Laboratory data

| compound | density [g/cm³], lab-measured |
|---|---|
| CsH (X-ray density) | 3.41 |
| CoCO3 (spherocobaltite, 299 K) | 4.214 |
| As (α, metallic) | 5.72 |
| AuAl (P21/m, monoclinic B31) | 10.7 |
| Ag2S (P21/c, acanthite) | 7.3 |
| Be3Al2Si6O18 (P6/mcc, beryl) | 2.75 |
| Lu1.4Y0.6SiO5 (Ce-doped) | 6.5 |
| CaFeSiAlO6 (essenite) | 3.5 |